CuSeO3 (E_g = 3.9 eV) is a wide-gap material.

CuInSe2 (E_g = 1.02 eV) is a semiconductor.

Cu2SiS3 (E_g = 2.56 eV) is a semiconductor.

Sm2CuO4 has a 1.2 eV band gap.

CuCl is a wide-gap material. Its band gap is around 3.4 eV.

LaOCuSe is a semiconductor with a band gap of around 2.8 eV.